Values from experiment

| composition | activation energy of diffusion [eV], experimental |
|---|---|
| Tl (α, for Tl, in the basal plane, 423 to 503 K) | 0.98 |
| Si (intrinsic Si, neutral-vacancy component, for Ga) | 3.4 |
| Mo (for W, 1973 to 2533 K) | 4.8 |
| Cu (for H, 705 to 924 K) | 0.4 |
| Cu0.795Zn0.205 (α-brass, for Zn, 1043 to 1193 K) | 1.6 |
| PbTe (same for Pb-rich to Te-rich compositions, for Te) | 1 |
| Hg0.8Cd0.2Te (slow component, independent of Hg pressure, for Cd, 623 to 773 K) | 1.6 |
| Si (interstitial diffusion, intrinsic Si, for V, 873 to 1473 K) | 1.6 |
| Nb (bcc, mean of literature values, for Nb) | 4.3 |
| GaAs (Be concentration about 1e19 cm-3, for Be) | 1.9 |
| Si (for P, 1223 to 1503 K) | 3.7 |
| GaAs (for Sn, 1343 to 1473 K) | 2.5 |
| Cu (for O, 1073 to 1303 K) | 0.69 |
| Na (low-temperature limit, for Na) | 0.37 |
| Ni (dilute solution, for W, 1373 to 1673 K) | 3.1 |
| Nb (Im-3m, bcc, for Nb) | 4.1 |
| Si (substitutional mechanism, for B) | 3.5 |
| Pt (for Pt) | 2.9 |
| ZnSe (Se-saturated, for Se, 1133 to 1293 K) | 2.6 |
| CaF2 (for F, 943 to 1223 K) | 1.9 |
| InAs (for S, 873 to 1073 K) | 2.2 |
| Fe3O4 (in argon, for Fe, 1123 to 1348 K) | 3.6 |
| Si (interstitial diffusion, intrinsic Si, for Ti, 1223 to 1473 K) | 1.8 |
| SiO2 (amorphous, fused silica, for H2O) | 0.8 |